Measured properties

As measured, Sn (gray tin, lightly doped, 270 K) is found to have a hole mobility of 3000 cm²/(V s).

InP (F-43m, 1e+17 carriers per cm³, zincblende, 300 K) was studied experimentally, and its hole mobility equals 150 cm²/(V s).

GaAs (high purity; Hall mobility divided by measured Hall factor, drift, 300 K) was studied experimentally, and its hole mobility equals 320 cm²/(V s).

As measured, InSb (low-field) is found to have a hole mobility of 750 cm²/(V s).

As measured, SnSe (undoped, layered orthorhombic, along bc plane, 298 K) is found to have a hole mobility of 250 cm²/(V s).

As measured, Te (trigonal, along c, 298 K) is found to have a hole mobility of 1260 cm²/(V s).

As measured, Ge (Fd-3m, diamond, high-purity, 300 K) is found to have a hole mobility of 1900 cm²/(V s).

As measured, CsSnI3 (Hall) is found to have a hole mobility of 585 cm²/(V s).